C (Fd-3m, diamond, representative rounded value) by measurement -> refractive index 2.4
SiC (at 589 nm, moissanite, hexagonal, in the basal plane) by measurement -> refractive index 2.6